## CsI (80 K)
Experimental results
elastic constant C44: 8.08 GPa

## Al72Pd19.5Mn8.5 (quasicrystal)
Experimental results
elastic constant C44: 72.5 GPa

## ZnS (F-43m, zincblende, 300 K)
Experimental results
elastic constant C44: 46.1 GPa

## Co (P63/mmc, hcp, 373 K)
Experimental results
elastic constant C44: 73 GPa

## CaMg(CO3)2 (R-3, dolomite)
Experimental results
elastic constant C44: 39.8 GPa

## Al (900 K)
Experimental results
elastic constant C44: 18.55 GPa

## Rb (cubic, 298 K)
Experimental results
elastic constant C44: 1.6 GPa

## LiF (adiabatic, 300 K)
Experimental results
elastic constant C44: 62.8 GPa